Sm (α, hexagonal) | measured | unit cell a = 3.62 Å, c = 26.25 Å